Reported measurements

## Bi12GeO20 (in-plane clamped (partially clamped) plate)
Measured results
static permittivity: 40